Laboratory data

[experimental] Mg5(SiO4)2F2 (P21/c, chondrodite, synthetic, measured specific gravity): density = 3.16 g/cm³
[experimental] CsO2 (calculated from lattice constants): density = 3.8 g/cm³
[experimental] PbS (given as specific gravity): density = 7.58 g/cm³
[experimental] Na2Ge2S5 (orthorhombic, calculated from lattice parameters): density = 2.71 g/cm³
[experimental] Ca1.55Gd0.45MnO4 (orthorhombic): density = 4.96 g/cm³
[experimental] In11Sn5.5S22 (experimental density): density = 4.98 g/cm³
[experimental] Cd(NO3)2(H2O)4 (orthorhombic): density = 2.455 g/cm³
[experimental] MgH2 (P42/mnm, tetragonal): density = 1.45 g/cm³